Measured properties

composition	bulk modulus (experimental) [GPa]
CoO (Fm-3m, halite)	191
MgCaSrYbZn0.5Cu0.5 (amorphous)	18.6
Ho (polycrystal, 298 K)	41
CoSb3 (Im-3, skutterudite)	81
Ge (from single-crystal stiffnesses, 298 K)	77.8
AlB12 (ceramic)	200
Na (Im-3m, bcc)	7.3
Pb (low-temperature limit)	48.79